Ca₅In₂Sb₆ possesses an energy gap of around 0.64 eV. The energy gap of dicalcium diphosphate (8.3 eV) is narrower than that of calcium difluoride (12.0 eV). The energy gap of C12A7 is approximately 7.0 eV.